Laboratory data

Experiment gives CuCl (F-43m, zincblende, for Cu-Cl) a bond length of 2.341 Å.
Experiment gives CaCl2 (Pnnm, for Ca-Cl) a bond length of 2.7083 Å.